As measured, BaMgFe6O11 (Y-type hexaferrite) is found to have a Curie temperature of 550 K.